By experiment, one obtains for SnCl2(H2O)2 a melting point of 38 °C. By experiment, one obtains for GeAs2 a melting point of 732 °C. Measurements on CaMgSi2O6 (incongruent, approximate, at 1 bar) yield a melting point of 1390 °C. Measurements on Pt0.892Rh0.108 yield a melting point of 1820 °C. Measurements on Pr2Fe14B (incongruent, peritectic formation temperature) yield a melting point of 1145 °C. By experiment, one obtains for MgCl2(H2O)6 a melting point of 120 °C. Measurements on CsF yield a melting point of 690 °C. Measurements on Mn (δ, bcc) yield a melting point of 1246 °C. By experiment, one obtains for P (white (α)) a melting point of 44.1 °C. By experiment, one obtains for MnBr2(H2O)4 (melt decomposes) a melting point of 64.3 °C. Measurements on InBr3 yield a melting point of 420 °C. Measurements on KClO3 (P21/m, monoclinic) yield a melting point of 368 °C. Measurements on Mo2C yield a melting point of 2527 °C. By experiment, one obtains for Ho2Sn2Se7 (incongruent) a melting point of 900 °C. Measurements on Cs2NbCl4 yield a melting point of 725 °C. Measurements on In2Se3 (β) yield a melting point of 890 °C. Measurements on Mg2Al4Si5O18 (cordierite, incongruent, to mullite and melt) yield a melting point of 1465 °C. Measurements on W2B (I4/mcm, CuAl2 type, approximate) yield a melting point of 2770 °C. Measurements on TiMn3 (incongruent, peritectic to liquid + TiMn2) yield a melting point of 1250 °C. Measurements on Cu (rounded value) yield a melting point of 1100 °C. By experiment, one obtains for LaS2 a melting point of 1660 °C. Measurements on BiF3 yield a melting point of 727 °C. Measurements on Cs2Li8(SO4)5 yield a melting point of 637 °C. Measurements on Sm2S3 (I-43d, γ, Th3P4-defect structure) yield a melting point of 1780 °C.